{"formula": "KI (derived from TO frequency and measured dielectric constants)", "source": "measured", "zone-centre LO phonon [cm⁻¹]": 138}
{"formula": "ZnO (P63mc, wurtzite, E1, 298 K)", "source": "measured", "zone-centre LO phonon [cm⁻¹]": 590}
{"formula": "CaO (cubic)", "source": "measured", "zone-centre LO phonon [cm⁻¹]": 575}
{"formula": "MgO (from zero of dielectric function, 295 K)", "source": "measured", "zone-centre LO phonon [cm⁻¹]": 725}
{"formula": "Ga0.47In0.53As", "source": "measured", "zone-centre LO phonon [cm⁻¹]": 270.5}
{"formula": "FeO (Fm-3m, rock salt, nonstoichiometric Fe(1-x)O, 298 K)", "source": "measured", "zone-centre LO phonon [cm⁻¹]": 526.6}
{"formula": "NaCl", "source": "measured", "zone-centre LO phonon [cm⁻¹]": 267}
{"formula": "YbS (300 K)", "source": "measured", "zone-centre LO phonon [cm⁻¹]": 272}
{"formula": "AlAs (F-43m, zincblende)", "source": "measured", "zone-centre LO phonon [cm⁻¹]": 402}
{"formula": "PbSe (Fm-3m, NaCl type, 300 K)", "source": "measured", "zone-centre LO phonon [cm⁻¹]": 133}
{"formula": "ZnO (P63mc, wurtzite, E1, 298 K)", "source": "measured", "zone-centre LO phonon [cm⁻¹]": 586}
{"formula": "In0.53Ga0.47As (zincblende, InAs-type mode, 298 K)", "source": "measured", "zone-centre LO phonon [cm⁻¹]": 230}
{"formula": "InP", "source": "measured", "zone-centre LO phonon [cm⁻¹]": 348.5}
{"formula": "KCl", "source": "measured", "zone-centre LO phonon [cm⁻¹]": 211}
{"formula": "GaAs (298 K)", "source": "measured", "zone-centre LO phonon [cm⁻¹]": 285}